Reported measurements

formula	vacancy migration energy (measured) [eV]
NaCl (anion vacancy motion enthalpy, for Cl)	1
LiF (Fm-3m, rocksalt, for F)	1.1
LiF (cation vacancy, for Li)	0.65
Bi4Ti3O12 (ceramic, untreated, relaxation activation energy, for O)	0.71
Ni (polycrystal, plastically deformed wire, isothermal anneal)	0.9
KCl (for K)	0.71
Ag0.9186Zn0.0814	0.64
Al	0.63
LaGaO3 (perovskite, for O)	0.79
Mo (Im-3m, bcc, diffusion activation energy minus positron vacancy formation energy)	1.5
NaCl (for Na)	0.65
LiF (Fm-3m, rock salt, for Li)	0.7
Al	0.61
NaCl (migration enthalpy of host cation, for Na)	0.72
CsCl (for Cs)	0.6
Au (monovacancy, recovery at low vacancy concentration, approximate)	0.9
LiF (for F)	1.1
Si (one of three charge states, unassigned, for Si)	0.45
Pt (quenched from 1100-1400 C)	1.45